Experimental results

When PbAs2S4 is measured, the unit cell is a = 19.56 Å, b = 7.91 Å, c = 4.18 Å.

Researchers measured LaCu6 (monoclinic, monoclinic phase, below about 500 K) and found that its unit cell is a = 5.14 Å, b = 10.2 Å, c = 8.14 Å.

Researchers measured SrAl4O7 (β, orthorhombic, phase prepared at high pressure) and found that its unit cell is a = 8.09 Å, b = 11.85 Å, c = 4.41 Å.

When Nd(NO3)3(H2O)6 is measured, the unit cell is a = 9.31 Å, b = 11.74 Å, c = 6.79 Å.